Laboratory data

Al4(SO4)6(H2O)27 (at 589 nm, meta-alunogen, middle principal value) by measurement -> refractive index 1.473
Fe3B7O13Cl (at 589 nm, ericaite, orthorhombic, single value) by measurement -> refractive index 1.75